| compound | Young's modulus [GPa], measured |
|---|---|
| Ti (polycrystal, unalloyed titanium, 298 K) | 105.91 |
| Fe (Im-3m, polycrystal, bcc, high-purity vacuum-melted iron) | 207 |
| Zr0.942Y0.058O1.971 (ceramic, 3 mol% Y2O3, 298 K) | 205 |
| Sn (polycrystal, tetragonal) | 54.29 |